Laboratory data

As measured, LiTaO3 (trigonal (3m), r22, high frequency (clamped)) is found to have a Pockels coefficient of 1 pm/V.